Measured properties

Experiments find that ZnS (at 600 nm) has a Pockels coefficient of 2.1 pm/V.